{"formula": "YAlO3 (Pnma, orthorhombic)", "source": "lab-measured", "melting point [°C]": 1870}